| composition | core-level binding energy [eV], measured |
|---|---|
| RbBr (3p1/2, for Br) | 188.8 |
| KCl (powder, 2p3/2, relative to vacuum, charging-corrected with C 1s = 290.0 eV, for K) | 297.8 |
| Se (3s, for Se) | 229.6 |
| Au (4f7/2, relative to Fermi level, for Au) | 83.96 |
| Na2Al2O4 (1s, C 1s at 284.8 eV, for O) | 530.3 |
| PbO2 (film, 4f7/2, for Pb) | 138.4 |
| ZnO (film, 1s, lattice oxygen component, for O) | 530 |
| Au (4f7/2, calibration reference, for Au) | 83.98 |
| In (M5 (3d5/2), for In) | 443 |
| Rb (4p3/2, for Rb) | 14 |
| Li2CO3 (film, 1s, component of mixed surface layer on Li, LiPF6 electrolyte, for C) | 288.4 |
| Al2O3 (2p, charge referenced to adventitious C 1s at 284.9 eV, for Al) | 74.1 |
| Zn (2p1/2, apparently relative to vacuum level, for Zn) | 1049.4 |
| Tb (4d5/2, for Tb) | 150.5 |
| NiO (1s, referenced to adventitious C 1s at 284.9 eV, for O) | 530 |
| Er(IO3)3 (4f, ionization energy from vacuum level, main peak, for Er) | 17.5 |